composition, source, density [g/cm³]
"MgO (Fm-3m, periclase, theoretical density, 298 K)", measured, 3.584
"Cu (polycrystal, cast and wrought, annealed)", measured, 8.96
"Li4PbO4 (Cmcm, orthorhombic)", measured, 4.98
"H2O (ice III, high-pressure phase at atmospheric pressure, 100 K)", measured, 1.16
"AgI (cubic, 303 K)", measured, 5.683
ErMnO3 (hexagonal), measured, 7.282
"Sr (α, cubic, 293 K)", measured, 2.63
"Al2(SO4)3(H2O)17 (P-1, alunogen)", measured, 1.77